Some typical values of the band-gap energy are 2.57 eV for PbGeS3 and 0 eV for PbMo6Se8.